Values from experiment

- Ti (Im-3m, β (bcc), high-temperature term of two-exponential fit, for Ti): activation energy of diffusion (measured) 59.9 kcal/mol
- Ca5(PO4)3F (apatite, dry anneal, for Pb, 1173 to 1523 K): activation energy of diffusion (measured) 70 kcal/mol
- Ir0.24W0.76 (σ, interdiffusion; nonlinear Arrhenius plot, highest temperatures only, for Ir): activation energy of diffusion (measured) 60.8 kcal/mol
- Cu (for Cu): activation energy of diffusion (measured) 49 kcal/mol
- Cu0.802Sn0.198 (polycrystal, γ, for Cu, 873 to 998 K): activation energy of diffusion (measured) 20.2 kcal/mol
- Mo0.5Nb0.5 (interdiffusion, for Mo, 2073 to 2438 K): activation energy of diffusion (measured) 137 kcal/mol
- Sn (I41/amd, β, for Sn, in the basal plane): activation energy of diffusion (measured) 25.9 kcal/mol
- Al2O3 (polycrystal, for Al, 1943 to 2178 K): activation energy of diffusion (measured) 114 kcal/mol